Laboratory data

[lab-measured] NiSi: melting point = 992 °C
[lab-measured] Fe (bcc): melting point = 1537 °C
[lab-measured] ZnSe (maximum melting point): melting point = 1520 °C
[lab-measured] LaAg: melting point = 885 °C
[lab-measured] TiN (Fm-3m, NaCl type, at 0.1 MPa): melting point = 2930 °C
[lab-measured] Ce: melting point = 780 °C
[lab-measured] Te (P3221): melting point = 450 °C
[lab-measured] Si7Al9O23N3 (X-phase, approximate value, composition approximate): melting point = 1720 °C
[lab-measured] Au0.831Ag0.169: melting point = 1055 °C
[lab-measured] Gd (Im-3m, bcc): melting point = 1312 °C
[lab-measured] LiYbF4: melting point = 800 °C
[lab-measured] FeCrO3: melting point = 1700 °C
[lab-measured] NaOH(H2O)2: melting point = 13.5 °C
[lab-measured] Cr (Im-3m, bcc): melting point = 1890 °C
[lab-measured] H2O2 (solid): melting point = -0.9 °C
[lab-measured] P(NH2)3O: melting point = 160 °C